Measurements on Cs3Tb(SO4)3 (incongruent) yield a melting point of 958 °C.

Measurements on CaAl2O4 (melts with decomposition) yield a melting point of 1602 °C.

By experiment, one obtains for As2O3 a melting point of 275 °C.

By experiment, one obtains for RuO4 (rhombic) a melting point of 25.5 °C.

Measurements on UAl4 (orthorhombic, incongruent, peritectic) yield a melting point of 745 °C.

Measurements on CuCl2 yield a melting point of 596 °C.

By experiment, one obtains for Ti a melting point of 1700 °C.

By experiment, one obtains for RhF5 a melting point of 95.5 °C.